Experimental results

Cu0.706Zn0.294 (fcc, coherent twin boundary, 1123 K) by measurement -> grain-boundary energy 0.014 J/m²
Al (high-angle grain boundary) by measurement -> grain-boundary energy 0.324 J/m²
Ni (polycrystal, nonspecial (random) boundaries) by measurement -> grain-boundary energy 0.69 J/m²
Fe (coherent twin boundary) by measurement -> grain-boundary energy 0.187 J/m²
Cu (Fm-3m, fcc, incoherent twin boundary) by measurement -> grain-boundary energy 0.498 J/m²
Ni (fcc, coherent twin boundary, 1333 K) by measurement -> grain-boundary energy 0.043 J/m²
Fe (γ, high-angle boundary) by measurement -> grain-boundary energy 0.85 J/m²
Pb (twin boundary, from ratio to grain boundary energy, 493 K) by measurement -> grain-boundary energy 0.01 J/m²
Cu (general grain boundary, 1223 K) by measurement -> grain-boundary energy 0.625 J/m²
Cu by measurement -> grain-boundary energy 0.53 J/m²
Fe (δ, typical value, 1723 K) by measurement -> grain-boundary energy 0.468 J/m²
Ni (high-angle boundary, 1333 K) by measurement -> grain-boundary energy 0.866 J/m²